Laboratory data

Mg2(UO2)(CO3)3(H2O)18 (P21/c, at 589 nm, bayleyite, synthetic, middle principal value) was studied experimentally, and its refractive index equals 1.498.
Tl2Mn(SO4)2(H2O)6 (P21/c, at 670.8 nm, schönite type, greatest principal value, 298 K) was studied experimentally, and its refractive index equals 1.6041.
As measured, Na2CO3(H2O)10 (C2/c, at 589 nm, natron, least principal value) is found to have a refractive index of 1.405.
NaI (undoped) was studied experimentally, and its refractive index equals 1.775.